The bandgap is 2.7 eV for Hg₃Te₂Br₂, 0 eV for Hg₃Li, 2.14 eV for HgEuSnS₄, 0 eV for RbHg, 2.54 eV for Hg₇InS₆Cl₅ and 0 eV for Hg₄Na.